Task: give the experimental result for Na1.55K0.35Mg1.64Ca0.07Sr0.04Ba0.07Fe0.04Al5.81Si30.22O72(H2O)21.01 (at 589 nm, ferrierite, natural sample, analysed composition, middle principal value).
Answer: refractive index 1.48